Reported measurements

[experimental] ErPd2Si2 (helicoidal magnetic order, for Er, 2 K): ordered moment = 8.8 μB
[experimental] Er0.9Th0.1 (P63/mmc, hcp, c-axis ferromagnet, normal component disordered, for Er, along c): ordered moment = 8 μB
[experimental] Sm2Fe17N3 (R-3m, Th2Zn17 type, rhombohedral, 6c site, for Fe): ordered moment = 2.8 μB
[experimental] TbNi2B2C (average over squared spin-density wave, for Tb, 1.7 K): ordered moment = 7.8 μB
[experimental] BiMnO3 (C2, powder, monoclinic perovskite, for Mn, 20 K): ordered moment = 3.2 μB
[experimental] La0.6Sr0.4FeO2.804 (powder, air-quenched from 1500 C, for Fe, 298 K): ordered moment = 3.4 μB
[experimental] Y2Fe14B (4c site, for Fe, 4.2 K): ordered moment = 1.9 μB
[experimental] TbMn2Ge2 (for Mn): ordered moment = 1.7 μB